Experimental results

Researchers measured Sc7I12Co (R-3) and found that its unit cell is a = 14.8 Å, c = 10.2 Å. Researchers measured CdFe2O4 (Fd-3m, ceramic, cubic spinel, 298 K) and found that its unit cell is a = 8.67 Å. Researchers measured BiOCl (P4/nmm, bismoclite) and found that its unit cell is a = 3.9 Å, c = 7.38 Å. When ZnO (film, hexagonal, chemical bath deposited at 65 C) is measured, the unit cell is a = 3.25 Å, c = 5.21 Å. Researchers measured Li0.5Fe2.5O4 (spinel) and found that its unit cell is a = 8.33 Å. Researchers measured CaTiO3 (I4/mcm, tetragonal, high-temperature phase, between 1498 and 1634 K) and found that its unit cell is a = 5.5 Å, c = 7.78 Å. Researchers measured RhSi (MnP type) and found that its unit cell is b = 3.06 Å. Researchers measured Ca2Al(OH)6Cl(H2O)2 (Friedel's salt) and found that its unit cell is a = 9.98 Å, b = 5.75 Å, c = 16.32 Å. Researchers measured Nb6Ni6P9 (P63/m, hexagonal) and found that its unit cell is a = 10.02 Å, c = 3.41 Å. When SiO2 (coesite, 298 K) is measured, the unit cell is a = 7.17 Å, b = 12.33 Å, c = 7.18 Å. When NbTi (cubic) is measured, the unit cell is a = 3.31 Å. Researchers measured Al4C3 (R-3m, D71) and found that its unit cell is a = 3.33 Å, c = 24.94 Å. When Sn(SeO3)2 (β, monoclinic) is measured, the unit cell is a = 4.78 Å, b = 8.53 Å, c = 6.94 Å. When CuCd2Al3(PO4)4F2(H2O)12 (goldquarryite, triclinic) is measured, the unit cell is a = 6.78 Å, b = 9.08 Å, c = 10.1 Å. When Tb0.8Hf0.2Al3 (Pm-3m, AuCu3 type) is measured, the unit cell is a = 4.2 Å. When SrCu0.6Al3.4 (I4/mmm, CaZn2Al2 type) is measured, the unit cell is a = 4.31 Å, c = 11.32 Å. Researchers measured Hg4GeS6 (low-temperature monoclinic) and found that its unit cell is b = 7.17 Å. When Cd(ClO4)2(H2O)6 (H4_11 type) is measured, the unit cell is c = 5.31 Å. Researchers measured VPO4 (β-CrPO4 type) and found that its unit cell is a = 5.25 Å, b = 7.79 Å, c = 6.29 Å. Researchers measured HoB4 (P4/mbm, UB4 type) and found that its unit cell is a = 7.09 Å, c = 4.01 Å. When Na2Ca2Al6Si9O30(H2O)8 (mesolite, pseudo-orthorhombic cell) is measured, the unit cell is a = 18.25 Å, c = 6.57 Å. Researchers measured NaY(SO4)2(H2O) (powder, hexagonal) and found that its unit cell is a = 6.84 Å. When FeS2 (Pa-3, pyrite, 300 K) is measured, the unit cell is a = 5.42 Å. Researchers measured TmBa2Cu3O6.07 (tetragonal, annealed under vacuum at 450 C) and found that its unit cell is a = 3.85 Å, c = 11.79 Å.